Laboratory data

Sn (Fd-3m, α, 100 K) by measurement -> hole mobility 1 m²/(V s)